Experimental results

SrCO3 (Pnma, at 589 nm, strontianite, least principal value) | experimental | refractive index 1.518
LiGaO2 (at 620 nm, greatest principal value) | experimental | refractive index 1.7617
CsBr (at 30000 nm, 300 K) | experimental | refractive index 1.6095
CuCl (F-43m, at 10600 nm, zincblende) | experimental | refractive index 1.893
(CaO)3(Al2O3)(CaSO4)3(H2O)31 (at 589 nm, along c) | experimental | refractive index 1.458
LiMn0.6Fe0.4PO4 (at 589 nm, lithiophilite, greatest principal value) | experimental | refractive index 1.688
ZnTe (at 600 nm, 298 K) | experimental | refractive index 2.9
Se (at 1152.3 nm, trigonal (point group 32), in the basal plane, 296 K) | experimental | refractive index 2.737
GaAs (F-43m, zincblende, 300 K) | experimental | refractive index 3.3
Na2HPO4(H2O)7 (at 589 nm, biaxial crystal) | experimental | refractive index 1.442
Ca(BiO)2(CO3)2 (at 589 nm, beyerite, along c) | experimental | refractive index 1.97
BaTiO3 (at 650 nm, in the basal plane) | experimental | refractive index 2.416